Task: give the experimental result for Dy (α′, ferromagnetic moment near 0 K, easy axis, along a, 0 K).
Answer: saturation moment per atom 10.33 μB

Task: give the experimental result for PuP (NaCl type, approximate).
Answer: saturation moment per atom 0.25 μB

Q: What saturation moment per atom has been measured for GdCo3Cu2 (4.2 K)?
A: 0.413 μB.

Q: What saturation moment per atom has been measured for Pd2MnSn?
A: 1.05 μB.

Q: What saturation moment per atom has been measured for Fe (bcc)?
A: 2.2 μB.

Q: What saturation moment per atom has been measured for SrFe12O19 (derived from saturation polarization, 0 K)?
A: 0.625 μB.

Task: give the experimental result for UGe2.
Answer: saturation moment per atom 0.5 μB

Task: give the experimental result for CoVSb (F-43m, C1b, annealed at 850 C, weak itinerant ferromagnet).
Answer: saturation moment per atom 0.06 μB

Task: give the experimental result for ErFe10Cr2 (I4/mmm, ThMn12 type, 293 K).
Answer: saturation moment per atom 0.877 μB

Q: What saturation moment per atom has been measured for Ni1.68Co0.32Mn1.28Ga0.72 (tetragonal, at 5 T, martensitic state, 5 K)?
A: 0.512 μB.

Q: What saturation moment per atom has been measured for Ni0.9140Si0.0860 (solid solution, from saturation magnetisation at 0 K, 0 K)?
A: 0.26 μB.

Q: What saturation moment per atom has been measured for Ho (low-temperature saturation in applied field, 0 K)?
A: 10.34 μB.